composition & method & melting point [°C] \\
\hline
HNSO (monomeric thionylimide) & experiment & -94 \\
RbI & experiment & 656 \\
HfC (congruent) & experiment & 3890 \\
Hg4SiSe6 & experiment & 771 \\
SeO2 (under pressure, sublimes at 1 atm) & experiment & 340 \\
XeTa2F12 & experiment & 84 \\
Ag2SO4 (P63mc, high-temperature hexagonal) & experiment & 660 \\
SiC (hexagonal) & experiment & 2830 \\
BN (P63/mmc, hexagonal (graphite type)) & experiment & 3000 \\
MgAl2O4 (spinel) & experiment & 2105 \\
CsH (Fm-3m, rock salt) & experiment & 528 \\
Pu3Pb (incongruent) & experiment & 896 \\
ZrO2 (Fm-3m, cubic fluorite, approximate) & experiment & 2680 \\
TiAl3 (I4/mmm, D0_22, incongruent, peritectic to liquid + TiAl) & experiment & 1400 \\
CeSn2 & experiment & 1140 \\
H2S & experiment & -82 \\
B2O3 (crystalline material) & experiment & 450 \\
K2PrCl5 (incongruent) & experiment & 620 \\
VO (f.c.c.) & experiment & 1790 \\
Pd5P (incongruent) & experiment & 807 \\
Ga2Sm (congruent) & experiment & 1390 \\
Rb4Cd3Cl10 (incongruent) & experiment & 457 \\
Ti2Be17 (congruent, ±50 °C) & experiment & 1670 \\
WAl12 (incongruent) & experiment & 697 \\
Ho & experiment & 1460 \\
P (cubic) & experiment & 44.3 \\
Cs2O (CdCl2 type, rhombohedral, in N2 atmosphere) & experiment & 490 \\
HBO2 (β (monoclinic), congruent, metastable phase) & experiment & 200.9 \\
W (Im-3m, bcc) & experiment & 3382 \\
FeAl2O4 (spinel, incongruent) & experiment & 1750 \\
Gd2SiO5 (Ce-doped) & experiment & 1900 \\
Cr (approximate) & experiment & 1900 \\